Reported measurements

Measurements on HF (Cmcm, orthorhombic, 148 K) yield a density of 1.663 g/cm³.
By experiment, one obtains for V2B(PO4)3 (hexagonal, X-ray density from cell) a density of 3.137 g/cm³.
Measurements on NaNi4(CO3)3(OH)3(H2O)3 (P63, kambaldaite, calculated from measured cell) yield a density of 3.193 g/cm³.
By experiment, one obtains for CaSrV2O7(H2O)3 (delrioite) a density of 3.1 g/cm³.
Measurements on Au (pure, cast, from specific gravity) yield a density of 19.3 g/cm³.
By experiment, one obtains for Au0.744Cu0.256 (composition converted from percent taken as weight) a density of 17.15 g/cm³.
Measurements on SiC (hexagonal (moissanite)) yield a density of 3.22 g/cm³.
Measurements on PbF2 (α, PbCl2 type) yield a density of 8.37 g/cm³.
Measurements on Cd4SiS6 (monoclinic) yield a density of 4.446 g/cm³.
Measurements on CaB3O4(OH)3(H2O) (colemanite) yield a density of 2.44 g/cm³.
Measurements on CoFe2O4 (Fd-3m, polycrystal, spinel, X-ray density, 298 K) yield a density of 5.3 g/cm³.
Measurements on Ca10B2Si8O29(H2O)12 (oyelite, calculated from X-ray cell) yield a density of 2.64 g/cm³.
By experiment, one obtains for MgAl2O4 (spinel, mean value for mineral) a density of 3.6 g/cm³.
By experiment, one obtains for AlPO4(H2O)2 (metavariscite) a density of 2.53 g/cm³.
Measurements on Nd2SiO4Se (orthorhombic, calculated from X-ray cell, 111 K) yield a density of 6.246 g/cm³.
Measurements on RbSmGeSe4 (orthorhombic, calculated from X-ray cell) yield a density of 4.95 g/cm³.
By experiment, one obtains for FeS2 (pyrite) a density of 5.0116 g/cm³.
Measurements on MgAlPO5 (α, monoclinic, calculated from X-ray cell, 298 K) yield a density of 2.708 g/cm³.
Measurements on Pb2SO5 (C2/m, lanarkite, X-ray density from cell) yield a density of 7.08 g/cm³.
Measurements on Ca2Cu(UO2)(CO3)4(H2O)6 (P21, voglite) yield a density of 3.06 g/cm³.
Measurements on LiLa3SiS7 (hexagonal, calculated from lattice parameters) yield a density of 4.218 g/cm³.
By experiment, one obtains for MnCl2 (scacchite, specific gravity, 298 K) a density of 2.977 g/cm³.
Measurements on BPO4 (tetragonal, X-ray density, hydrothermally grown) yield a density of 2.807 g/cm³.
By experiment, one obtains for (NH4)3ZnCl5 (298 K) a density of 1.81 g/cm³.